Laboratory data

## Pt (film, at 670 nm, fired-on layer)
Measured results
refractive index: 2.02

## ZnS (mean index, visible light)
Measured results
refractive index: 2.4

## InSb (at 22000 nm)
Measured results
refractive index: 3.8

## KH2PO4 (approximate, in the basal plane)
Measured results
refractive index: 1.51

## LiNbO3 (at 4000 nm, along c)
Measured results
refractive index: 2.0553

## CaF2 (infrared window material)
Measured results
refractive index: 1.43

## TlIO3 (at 532 nm, along c, 298 K)
Measured results
refractive index: 1.87

## Al2O3 (R-3c, sapphire, millimetre-wave frequencies; birefringent crystal, least principal value)
Measured results
refractive index: 3.06

## C (P63/mmc, at 8260 nm, graphite, in the basal plane)
Measured results
refractive index: 5.677

## MgF2 (mid-range infrared, rounded)
Measured results
refractive index: 1.35

## MnO (at 589 nm)
Measured results
refractive index: 2.18

## Na2B4O7(H2O)5 (at 589 nm, anisotropic crystal)
Measured results
refractive index: 1.461